Laboratory data

Experiments find that CeSi2 (I41/amd, ThSi2 type, 298 K) has a unit cell of a = 4.192 Å.

Experiments find that NbB (δ, CrB type) has a unit cell of a = 3.298 Å.